When Cs7O (4d5/2, for Cs) is measured, the core-level binding energy is 77.8 eV.
When Au (4f7/2 line, calibration reference value, for Au) is measured, the core-level binding energy is 84 eV.
When Pt ((111) face, 4f7/2, bulk level, for Pt) is measured, the core-level binding energy is 70.95 eV.
When KBr (2p3/2, for K) is measured, the core-level binding energy is 293.1 eV.
Researchers measured MgO (Mg 2p, for Mg) and found that its core-level binding energy is 51 eV.
Researchers measured Fe3O4 (3p, one of two maxima, mixed Fe2+ and Fe3+, for Fe) and found that its core-level binding energy is 56 eV.
Researchers measured Na2TiF6 (2p3/2, for Ti) and found that its core-level binding energy is 462.6 eV.
When Ta2O5 (amorphous, film, 4f7/2, magnetron sputtered, C 1s at 285.0 eV, for Ta) is measured, the core-level binding energy is 26.5 eV.
Researchers measured U (5d3/2, relative to Fermi level, for U) and found that its core-level binding energy is 105 eV.
Researchers measured MoO3 (Mo 3d3/2, for Mo) and found that its core-level binding energy is 236.7 eV.
Researchers measured NaBr (3p3/2, for Br) and found that its core-level binding energy is 182.2 eV.
When Y (4p3/2, for Y) is measured, the core-level binding energy is 23.1 eV.